Experimental results

Ag (purest, 293 K) by measurement -> heat capacity 25.2 J/(mol K)
C (graphite, 300 K) by measurement -> heat capacity 8.58 J/(mol K)
W by measurement -> heat capacity 24.5 J/(mol K)
Be3Al2Si6O18 (beryl) by measurement -> heat capacity 445.1 J/(mol K)
SiO2 (from polynomial fit against temperature, 298 K) by measurement -> heat capacity 43.137 J/(mol K)
Si3N4 (ceramic, pressureless sintered, 298 K) by measurement -> heat capacity 111 J/(mol K)
CaO by measurement -> heat capacity 42.24 J/(mol K)
Mn by measurement -> heat capacity 25.4 J/(mol K)